Measured properties

- Mg70Zn30 (amorphous): density (experimental) 2.92 g/cm³
- BeI2: density (experimental) 4.325 g/cm³
- Al2O3 (theoretical density): density (experimental) 3.97 g/cm³
- Fe2O3 (hematite, approximate specific gravity, iron ore mineral, 298 K): density (experimental) 5.2 g/cm³